Laboratory data

composition & method & unit cell \\
\hline
Mg10Si3O14(OH)4 (superhydrous phase B, 300 K) & experiment & a = 5.103 Å, b = 13.998 Å, c = 8.725 Å \\
CsCuCl3 (P63/mmc, α, 470 K) & experiment & a = 7.229 Å, c = 6.149 Å \\
Fe0.755Pt0.245 (cF4) & experiment & a = 3.76 Å \\
Ca2BaSi3O9 (walstromite, synthetic, triclinic reduced cell) & experiment & a = 6.723 Å, b = 9.616 Å, c = 6.733 Å \\
Rb6HgSe4 (hexagonal) & experiment & a = 10.72 Å \\
Pd3P (cementite type) & experiment & a = 5.983 Å, b = 7.442 Å, c = 5.166 Å \\
Y4Co4Ga (Y4Co4Ga type, monoclinic, gamma = 109.15 deg) & experiment & a = 10.233 Å, b = 8.811 Å, c = 4.115 Å \\
BaFe18O27 (W-type) & experiment & a = 5.88 Å, c = 32.85 Å \\
Na1.88FeFe(CN)6 (rhombohedral, contains 1 wt% water) & experiment & a = 6.54 Å, c = 18.88 Å \\
Cu26V2As6S32 (P-43n, colusite) & experiment & a = 10.62 Å \\
NbB (Bf) & experiment & a = 3.31 Å, b = 8.74 Å, c = 3.18 Å \\
GeTe (γ, 669 K) & experiment & a = 12.15 Å, b = 4.18 Å, c = 4.32 Å \\
Ti2N (P42/mnm, rutile) & experiment & a = 4.945 Å, c = 3.034 Å \\
Hg0.8Ba2Ca2Cu3O8.05 (P4/mmm, Hg-1223, Hg site about 80% occupied, as-grown, 298 K) & experiment & a = 3.858 Å, c = 15.715 Å \\
PdF4 (powder, tetragonal) & experiment & a = 6.585 Å, c = 5.835 Å \\
P (orthorhombic) & experiment & a = 3.32 Å \\
Al70.8Ni20Co9.2 (decagonal quasicrystal, basic Ni-rich, period along tenfold axis, rounded, along c) & experiment & c = 4 Å \\
Ta0.75Os0.25 (P42/mnm, sigma, 75 at.% Ta alloy) & experiment & a = 9.934 Å, c = 5.189 Å \\
Cs2AgBiBr6 & experiment & a = 11.271 Å \\
OsF6 (cubic high-temperature) & experiment & a = 6.25 Å \\
Zr0.3Ce0.7O2 (cubic, hydrothermally treated at 1400 C) & experiment & a = 5.336 Å \\
CaI10(H2O)7 & experiment & a = 9.83 Å, b = 15.192 Å, c = 9.572 Å \\
KSeH (Fm-3m, NaCl type, high-temperature phase) & experiment & a = 6.87 Å \\
CaSiO3 (wollastonite-1A) & experiment & a = 10.1 Å, b = 11.05 Å, c = 7.3 Å \\